Laboratory data

Mg (P63/mmc, hP2, Mg type (hcp), to cI2, W type (bcc), 298 K) | lab-measured | transition pressure 50 GPa